The energy gap is 2.03 eV for LaFe0.5Mo0.5O3, 0 eV for MoWC2, 0 eV for Mo3Ru and 0 eV for Mo3Al2C.